As measured, Be (hexagonal) is found to have a cohesive energy of 3.32 eV per atom.

In (tetragonal) was studied experimentally, and its cohesive energy equals 2.52 eV per atom.

FeTe2 (atomization enthalpy at 298 K, from formation enthalpy, 298 K) was studied experimentally, and its cohesive energy equals 3.02 eV per atom.

As measured, C is found to have a cohesive energy of 7.39 eV per atom.

As measured, AlN (P63mc, wurtzite) is found to have a cohesive energy of 5.76 eV per atom.